YPO4 (I41/amd, at 589 nm, xenotime, natural mineral, along c) | experimental | refractive index 1.816
Zn2In2O5 (film, approximate value) | experimental | refractive index 2.4
BeAl2O4 (at 800 nm, alexandrite, lightly Cr-doped, along b) | experimental | refractive index 1.7436
SiO2 (amorphous, film, average over films 140-2000 A thick, plasma-grown on polysilicon at 400 C, near-stoichiometric) | experimental | refractive index 1.45
Ag3SbS3 (at 1060 nm, in the basal plane, 293 K) | experimental | refractive index 2.86
Ni (film, at 1500 nm, indicative, varies with preparation) | experimental | refractive index 3.319
MgSiO3 (P21/c, at 589 nm, low-clinoenstatite, least principal value) | experimental | refractive index 1.65
SiC (at 13000 nm) | experimental | refractive index 6.86
PbFe3H(AsO4)2(OH)6 (at 589 nm, along c) | experimental | refractive index 1.955
RbClO4 (at 589 nm, least principal value, 298 K) | experimental | refractive index 1.4692
LiNbO3 (R3c, at 1600 nm, 0.5 wt% MgO added, along c, 353 K) | experimental | refractive index 2.1372
KH2PO4 (typical value, in the basal plane) | experimental | refractive index 1.507
Na2SO4 (at 589 nm, orthorhombic, greatest principal value, 298 K) | experimental | refractive index 1.484
Co3(AsO4)2(H2O)8 (at 589 nm, erythrite) | experimental | refractive index 1.66
Li2O (at 589 nm, cubic, 298 K) | experimental | refractive index 1.644
CaAl3(PO4)2(OH)5(H2O) (at 589 nm, crandallite, Kovdor sample with minor Sr, along c) | experimental | refractive index 1.631
Cu (film, at 1611 nm) | experimental | refractive index 0.76
BeAl2O4 (at 589 nm, chrysoberyl, natural mineral, indices variable, least principal value) | experimental | refractive index 1.747
As (at 589 nm) | experimental | refractive index 3.54
(CaO)3(Al2O3)(CaSO4)(H2O)12 (at 589 nm, along c) | experimental | refractive index 1.488
Ca5(PO4)3Cl (P63/m, at 589 nm, chlorapatite, hexagonal, along c) | experimental | refractive index 1.664
Tl2Cu(SeO4)2(H2O)6 (at 656 nm, monoclinic, greatest principal value) | experimental | refractive index 1.6662
ZnO (P63mc, at 632.8 nm, wurtzite, bulk) | experimental | refractive index 1.988
CsI (IR window material) | experimental | refractive index 1.74